Reported measurements

Researchers measured Cu (2s, for Cu) and found that its core-level binding energy is 1098 eV.
Researchers measured Ru (3s (M1), relative to Fermi level, for Ru) and found that its core-level binding energy is 585 eV.
When TlBa2CaCu2O7 (3d3/2, for Ba) is measured, the core-level binding energy is 794 eV.
Researchers measured LaAsO4 (3d5/2 main line, relative to vacuum, for La) and found that its core-level binding energy is 843.1 eV.
When Fe2O3 (film, Fe 2p, fitted component of mixed oxide scale on steel oxidised at 700 C, for Fe) is measured, the core-level binding energy is 711.35 eV.
When CsI (4s1/2, for I) is measured, the core-level binding energy is 185 eV.
Researchers measured WS2 (2p3/2, for S) and found that its core-level binding energy is 162.8 eV.
Researchers measured Ag0.75Au0.25 (3d3/2, for Ag) and found that its core-level binding energy is 374.1 eV.